Table 2. Band-gap energy of some solids
Material	E_g (eV)
CsSnIBr2	1.65
Cs2HgSn3S8	2.72